MnCl2(H2O)4 (monoclinic) | lab-measured | magnetic order antiferromagnetic
DyCoO3 (orthorhombic) | lab-measured | magnetic order antiferromagnetic